Laboratory data

[experimental] Mn3O4: formation enthalpy = -345 kcal/mol
[experimental] CsBCl4: formation enthalpy = -225 kcal/mol
[experimental] Pr6O11 (298 K): formation enthalpy = -1391 kcal/mol
[experimental] MnCO3 (amorphous): formation enthalpy = -207 kcal/mol